- Ti (alpha, for Co, in the basal plane, 875 to 1135 K): diffusion prefactor D0 (measured) 0.032 cm²/s
- Sn (for Sn, in the basal plane): diffusion prefactor D0 (measured) 4.4 cm²/s
- Cu0.533Zn0.467 (polycrystal, β, ordered, local fit to curved Arrhenius plot near 300 C, for Cu, 573 K): diffusion prefactor D0 (measured) 0.8 cm²/s
- Co (Fm-3m, polycrystal, fcc, for Co, 1323 to 1523 K): diffusion prefactor D0 (measured) 0.37 cm²/s
- CdSe (congruently subliming composition, for Se, 973 to 1273 K): diffusion prefactor D0 (measured) 0.022 cm²/s
- GaAs (intrinsic carrier density, Ga-rich, from outdiffusion profiles, for Si): diffusion prefactor D0 (measured) 9.18e+08 cm²/s
- Cu0.85Zn0.15 (α, chemical interdiffusion coefficient, for Zn, 973 to 1183 K): diffusion prefactor D0 (measured) 0.21 cm²/s
- KCl (Bi3+ diffusant, possibly interstitial, for Bi, 548 to 673 K): diffusion prefactor D0 (measured) 0.0017 cm²/s
- ZnS (for Cu, 743 to 1023 K): diffusion prefactor D0 (measured) 0.0026 cm²/s
- Cu (for Cu, 971 to 1334 K): diffusion prefactor D0 (measured) 0.78 cm²/s
- Mo0.25Ti0.75 (polycrystal, for U, 1173 to 1673 K): diffusion prefactor D0 (measured) 6.03 cm²/s
- W (polycrystal, for Fe, 1203 to 1513 K): diffusion prefactor D0 (measured) 11.5 cm²/s
- U (γ, chemical diffusion, dilute solute, for Cr, 1173 to 1273 K): diffusion prefactor D0 (measured) 0.7 cm²/s
- GaAs (for S, 1273 to 1573 K): diffusion prefactor D0 (measured) 0.0185 cm²/s
- InAs (F-43m, zinc blende, for Cd, 873 to 1173 K): diffusion prefactor D0 (measured) 0.000435 cm²/s
- Ti (polycrystal, β, second term (A2) of two-exponential fit, for Co, 1183 to 1923 K): diffusion prefactor D0 (measured) 0.011 cm²/s
- Fe (for H): diffusion prefactor D0 (measured) 0.0004 cm²/s
- MgAl2O4 (for Mg): diffusion prefactor D0 (measured) 200 cm²/s
- Au0.66Ag0.34 (198Au tracer, for Au, 988 to 1274 K): diffusion prefactor D0 (measured) 0.17 cm²/s
- Fe (austenite (γ, fcc), for C): diffusion prefactor D0 (measured) 0.67 cm²/s
- Ge (5e+19 carriers per cm³, p-type, for Ge, 1023 to 1143 K): diffusion prefactor D0 (measured) 25000 cm²/s
- Cu (polycrystal, for As, 1083 to 1348 K): diffusion prefactor D0 (measured) 0.2 cm²/s
- Co0.891Ni0.109 (for Co, 1137 to 1321 K): diffusion prefactor D0 (measured) 0.61 cm²/s
- Co (for H, 278 to 332 K): diffusion prefactor D0 (measured) 0.00093 cm²/s